Measured properties

## Pd7Te3
Measured results
melting point: 830 °C

## SnF2
Measured results
melting point: 220 °C

## Na2S2
Measured results
melting point: 484 °C

## Zn2SiO4
Measured results
melting point: 1510 °C